Reported measurements

When TiO (Ti 2p3/2, for Ti) is measured, the core-level binding energy is 455 eV.